Values from experiment

Task: give the experimental result for Eu8Ga16Ge30 (α, clathrate-VIII).
Answer: magnetic order ferromagnetic

Task: give the experimental result for CuFeS2.
Answer: magnetic order antiferromagnetic

Q: What magnetic order has been measured for CoF2 (P42/mnm, rutile, spins along c, no canting)?
A: antiferromagnetic.

Q: What magnetic order has been measured for Ni2MnGa (Heusler)?
A: ferromagnetic.

Task: give the experimental result for LuMnO3 (perovskite).
Answer: magnetic order antiferromagnetic

Q: What magnetic order has been measured for Ce3Pd20Si6 (Fm-3m, Cr23C6 type, phase III, below antiferroquadrupolar phase)?
A: antiferromagnetic.

Q: What magnetic order has been measured for KMnF3 (perovskite, G type)?
A: antiferromagnetic.

Q: What magnetic order has been measured for GdNi5?
A: ferromagnetic.

Task: give the experimental result for Ga0.94Mn0.06As (film, zincblende, approximate Mn content).
Answer: magnetic order ferromagnetic

Task: give the experimental result for YbMn0.5Fe0.5O3 (P63cm, powder, hexagonal).
Answer: magnetic order antiferromagnetic

Task: give the experimental result for TmFeO3 (orthorhombic distorted perovskite, Fe spins slightly canted, weak ferromagnetism).
Answer: magnetic order antiferromagnetic

Task: give the experimental result for Ni50.4Mn24.6Ga25.0.
Answer: magnetic order ferromagnetic

Q: What magnetic order has been measured for TmRh4B4 (coexists with superconductivity)?
A: antiferromagnetic.

Task: give the experimental result for Mn3Rh (triangular structure).
Answer: magnetic order antiferromagnetic

Task: give the experimental result for Ca3Fe2(SiO4)3 (Ia-3d, andradite).
Answer: magnetic order antiferromagnetic

Task: give the experimental result for UCo2Ge2 (I4/mmm, ThCr2Si2 type, AF-I, U moments only).
Answer: magnetic order antiferromagnetic

Q: What magnetic order has been measured for UIr2Ge2 (Pmmm, low-temperature, Pmmm)?
A: antiferromagnetic.

Task: give the experimental result for FeNi3 (Pm-3m, Cu3Au type).
Answer: magnetic order ferromagnetic

Q: What magnetic order has been measured for Dy2NiGe3 (P6/mmm, polycrystal, AlB2-derived hexagonal)?
A: antiferromagnetic.

Q: What magnetic order has been measured for VCl2?
A: antiferromagnetic.

Task: give the experimental result for YbCrO3 (orthorhombic, canted).
Answer: magnetic order antiferromagnetic

Task: give the experimental result for Ce0.6La0.4Ru2Si2 (I4/mmm, ThCr2Si2 type).
Answer: magnetic order antiferromagnetic

Task: give the experimental result for NaMnF3 (Pnma, orthorhombic, G-type).
Answer: magnetic order antiferromagnetic

Q: What magnetic order has been measured for LiMnPO4?
A: antiferromagnetic.

Q: What magnetic order has been measured for Y2Fe13.72Si0.28B (P42/mnm, 8 K)?
A: ferromagnetic.

Q: What magnetic order has been measured for U(Co0.25Cu0.75)2Ge2 (I4/mmm, ThCr2Si2 type)?
A: ferromagnetic.

Task: give the experimental result for TbNi2Si2 (collinear, below 9 K).
Answer: magnetic order antiferromagnetic

Task: give the experimental result for V5S8 (powder).
Answer: magnetic order antiferromagnetic

Task: give the experimental result for KFeF3 (powder, G-type).
Answer: magnetic order antiferromagnetic

Q: What magnetic order has been measured for Co (α)?
A: ferromagnetic.

Task: give the experimental result for In0.972Mn0.028Sb (film).
Answer: magnetic order ferromagnetic

Task: give the experimental result for VI2 (P-3m1, CdI2 type).
Answer: magnetic order antiferromagnetic